Reported measurements

Experiments find that MnSnF6(H2O)6 (R-3) has a density of 2.3 g/cm³. Experiment gives BaS (cubic, 293 K) a density of 4.3 g/cm³. Experiment gives Li4SiO4 (theoretical density) a density of 2.4 g/cm³. Experiment gives KNO2 (298 K) a density of 1.9 g/cm³. Experiments find that SiC (moissanite, synthetic, given as specific gravity) has a density of 3.2 g/cm³. Experiments find that ZnGeP2 has a density of 4.2 g/cm³. Experiment gives HfO2 (amorphous, film, PVD film) a density of 10 g/cm³. Experiment gives Gd (Im-3m, bcc, 1535 K) a density of 7.8 g/cm³. Experiment gives AgAlGe4S10 (monoclinic, 200 K) a density of 3.2 g/cm³. Experiments find that ZnIn2Se4 (tetragonal, calculated from measured lattice constants) has a density of 5.4 g/cm³. Experiments find that TiC (NaCl type, theoretical (from lattice)) has a density of 4.9 g/cm³. Experiment gives Mg2Sn (solid at melting point, 1051 K) a density of 3.5 g/cm³.